Measured properties

- Co(NO3)2(H2O)6 (monoclinic, 298 K): formation enthalpy (experimental) -2216.3 kJ/mol
- SiO2 (tridymite, 298 K): formation enthalpy (experimental) -909.1 kJ/mol
- LiClO3 (298 K): formation enthalpy (experimental) -369 kJ/mol
- MnO2: formation enthalpy (experimental) -525 kJ/mol
- PbO2 (α, orthorhombic, 298 K): formation enthalpy (experimental) -265.77 kJ/mol
- TiCl3 (298 K): formation enthalpy (experimental) -718 kJ/mol
- Be3B2O6 (298.15 K): formation enthalpy (experimental) -3139.3 kJ/mol
- Mg3Si2O5(OH)4 (chrysotile, 298.15 K): formation enthalpy (experimental) -4360 kJ/mol
- CaMgSiO4 (298 K): formation enthalpy (experimental) -2261.9 kJ/mol
- Sb2O3 (cubic (senarmontite), 298 K): formation enthalpy (experimental) -720.5 kJ/mol
- UOCl3 (298.15 K): formation enthalpy (experimental) -1140 kJ/mol
- PtS (298 K): formation enthalpy (experimental) -82.5 kJ/mol